Experiment gives Si40P6I6.5 (Pm-3n, type-I clathrate) a unit cell of a = 10.13 Å.

Experiment gives Ni53Mn23.5Ga23.5 (polycrystal, 7M martensite, orthorhombic, melt-spun ribbon annealed 1 h at 873 K, 298 K) a unit cell of a = 6.07 Å, b = 5.78 Å, c = 5.54 Å.

Experiment gives Pr5Co19B6 (P6/mmm, 298 K) a unit cell of c = 16.57 Å.

Experiment gives Hg0.6Tl0.4Ba2Ca2Cu3O8 (ceramic, Hg-1223, tetragonal, nominal composition, excess oxygen, minor impurity phases) a unit cell of a = 3.85 Å, c = 15.8 Å.